The conduction band of SrCrO4 lies around 2.44 eV above its valence band.

For CrAs, the gap is zero.